Ti2O3 (rhombohedral) | measured | Vickers hardness 980 kgf/mm²
Pt0.761Ru0.239 (annealed) | measured | Vickers hardness 240 kgf/mm²
Mg (polycrystal, microhardness, 98.5% pure powder, sintered and hot extruded) | measured | Vickers hardness 37 kgf/mm²
Mo2C (hexagonal, microhardness) | measured | Vickers hardness 1800 kgf/mm²
U (orthorhombic) | measured | Vickers hardness 220 kgf/mm²
Tb (P63/mmc, hcp) | measured | Vickers hardness 46 kgf/mm²
LiNbO3 ((001) face, 50 g load, approximate, load-dependent) | measured | Vickers hardness 780 kgf/mm²
Mg0.9917Y0.0083 (polycrystal, cast and solution heat treated, before deformation, 298 K) | measured | Vickers hardness 48 kgf/mm²
CrN (Fm-3m, B1-NaCl) | measured | Vickers hardness 1100 kgf/mm²
Pt0.861Cu0.139 (quenched, disordered solid solution) | measured | Vickers hardness 140 kgf/mm²
Tb (polycrystal) | measured | Vickers hardness 38 kgf/mm²
Mg91Y5Mn4 (amorphous, metallic glass ribbon) | measured | Vickers hardness 140 kgf/mm²
Al2SiO4F2 (topaz, approximate, rounded value) | measured | Vickers hardness 1700 kgf/mm²
Os (polycrystal, wrought and annealed) | measured | Vickers hardness 350 kgf/mm²
Pd77.5Cu6Si16.5 (amorphous, melt-spun wire) | measured | Vickers hardness 390 kgf/mm²
AgAuTe4 (sylvanite, natural mineral, mean of reported values) | measured | Vickers hardness 144 kgf/mm²
ZrB2 (VHN50) | measured | Vickers hardness 2300 kgf/mm²
Si3N4 (amorphous, film, 350 nm film, ion-beam-assisted deposition) | measured | Vickers hardness 1200 kgf/mm²
ZrB12 (cubic) | measured | Vickers hardness 2500 kgf/mm²
MgO (film, plasma-sprayed coating, 0.1 kgf load, depends strongly on spraying conditions) | measured | Vickers hardness 520 kgf/mm²
Ni | measured | Vickers hardness 75 kgf/mm²
V2O3 (karelianite, 50 g load) | measured | Vickers hardness 1790 kgf/mm²
VC (Fm-3m, rock salt) | measured | Vickers hardness 2090 kgf/mm²
W2C | measured | Vickers hardness 2400 kgf/mm²